Measured properties

- CdS (P63mc, wurtzite, A valence band (Γ9), in the basal plane): hole mass (lab-measured) 0.7 m_e
- InP (zincblende, heavy holes, 300 K): hole mass (lab-measured) 0.56 m_e
- SiC (approximate): hole mass (lab-measured) 1.2 m_e
- ZnO (heavy holes): hole mass (lab-measured) 0.59 m_e
- Sn (Fd-3m, α): hole mass (lab-measured) 0.2 m_e
- PbTe (Fm-3m, rock-salt, L-point valence band maximum, relative to <111>, longitudinal): hole mass (lab-measured) 0.31 m_e
- Cu2O (Pn-3m, cuprite, polaron mass, before polaron correction, light holes): hole mass (lab-measured) 0.58 m_e
- InP (heavy holes): hole mass (lab-measured) 0.6 m_e
- Ge (magnetic field along [110], light holes): hole mass (lab-measured) 0.044 m_e
- NiO (Fm-3m, rocksalt): hole mass (lab-measured) 6 m_e
- Si (band curvature, light holes, 298 K): hole mass (lab-measured) 0.16 m_e
- InAs (band curvature mass, heavy holes, 298 K): hole mass (lab-measured) 0.41 m_e